Measured properties

composition, source, refractive index
"CaSiO3 (at 589 nm, wollastonite, greatest principal value)", measured, 1.632
"KAl2(PO4)2(OH)(H2O)0.5 (at 589 nm, greatest principal value)", measured, 1.574